Measured properties

By experiment, one obtains for NiCl2 a Néel temperature of 52 K.
Measurements on LaMn3Cr4O12 (AA'3B4O12 perovskite, Cr3+ ordering) yield a Néel temperature of 150 K.
Measurements on FeSO4 (Cmcm, CrVO4 type) yield a Néel temperature of 21 K.
Measurements on Cr0.991Si0.009 yield a Néel temperature of 241 K.
By experiment, one obtains for Cr2O3 (rhombohedral) a Néel temperature of 307 K.
By experiment, one obtains for K2ReBr6 a Néel temperature of 15 K.
Measurements on CoCl2 yield a Néel temperature of 25 K.
Measurements on GdCo2Si2 (I4/mmm) yield a Néel temperature of 44 K.
Measurements on DyCoSi2 (Cmcm, CeNiSi2 type) yield a Néel temperature of 10 K.
Measurements on MnF2 (body-centred tetragonal cation lattice) yield a Néel temperature of 67 K.
Measurements on FeF2 yield a Néel temperature of 78 K.
Measurements on UAuSn (P63/mmc, CaIn2 type) yield a Néel temperature of 35 K.
By experiment, one obtains for Dy0.4Ho0.6Sb (approximate) a Néel temperature of 6.5 K.
Measurements on CuCl2(H2O)2 (deuterated) yield a Néel temperature of 4.3 K.
Measurements on Ca2TbRuO6 (double perovskite) yield a Néel temperature of 11 K.
Measurements on Cs2MnBr4(H2O)2 yield a Néel temperature of 2.8 K.
Measurements on La4Ni3O8 (I4/mmm, coincides with metal-insulator transition) yield a Néel temperature of 105 K.
By experiment, one obtains for ErVO3 (Pnma, Er sublattice) a Néel temperature of 16 K.
Measurements on LiFeSO4F (P-1, tavorite) yield a Néel temperature of 25 K.
Measurements on MnF3 (perovskite) yield a Néel temperature of 43 K.
By experiment, one obtains for MoCl5 a Néel temperature of 22 K.
By experiment, one obtains for CeMg3 (Fm-3m, DO3) a Néel temperature of 4 K.
By experiment, one obtains for V2O3 (on cooling, with metal-insulator and corundum-monoclinic transition) a Néel temperature of 150 K.
By experiment, one obtains for Cu2OSeO3 (P213, bulk, helimagnetic ordering temperature) a Néel temperature of 59 K.